Q: What vacancy migration energy has been measured for Ge (n-type, irradiated, annealing stage near 90 K)?
A: 200 meV.